Laboratory data

By experiment, one obtains for W (Im-3m, bcc, low-temperature term of two-exponential fit, for W) an activation energy of diffusion of 125 kcal/mol.
Measurements on Na (polycrystal, for Rb, 273 to 358 K) yield an activation energy of diffusion of 8.49 kcal/mol.
By experiment, one obtains for Ti (Im-3m, β (bcc), low-temperature term of two-exponential fit, for Ti) an activation energy of diffusion of 31.1 kcal/mol.
By experiment, one obtains for Ti (polycrystal, beta, for U, 1173 to 1673 K) an activation energy of diffusion of 29.3 kcal/mol.